Laboratory data

composition, source, electron mobility [cm²/(V s)]
"InSb (zero-field ohmic, impurity-limited, sample 3, drift, 77 K)", lab-measured, 210000
CdSe (300 K), lab-measured, 840
"CdTe (5e+14 carriers per cm³, n-type, 298 K)", lab-measured, 1000
"InAs (F-43m, zincblende, approximate, doping below 1e15 cm-3, 300 K)", lab-measured, 30000
"Ga2O3 (β, undoped, approximate)", lab-measured, 100
"C (diamond, pure material, 300 K)", lab-measured, 1800
"CdSe (zincblende and wurtzite not distinguished, 300 K)", lab-measured, 650
"Ge (diamond, 300 K)", lab-measured, 4000
"GaAs (film, 2e+14 carriers per cm³, n-type, undoped MO-VPE layer, 77 K)", lab-measured, 88000
"GaN (film, 1e+19 carriers per cm³, n-type, approximate)", lab-measured, 200
"C (film, graphene, n-type, MBE from C60 on Si-face 4H-SiC, sheet density 9e12 cm-2, in the basal plane, Hall, 298 K)", lab-measured, 235
"GaN (film, 8e+17 carriers per cm³, n-type, approximate, OMVPE on sapphire, Hall, 298 K)", lab-measured, 300
"Ga0.47In0.53As (high purity, 298 K)", lab-measured, 12000
"InSb (film, 3.6 um heteroepitaxial film, dislocated interface, 300 K)", lab-measured, 56000
"ZnO (film, 4.7e+20 carriers per cm³, Al-doped, sputtered, Hall)", lab-measured, 1.47
"ZnO (film, 1e+17 carriers per cm³, n-type, as-deposited, c-axis-oriented film, in the basal plane, Hall, 300 K)", lab-measured, 16.1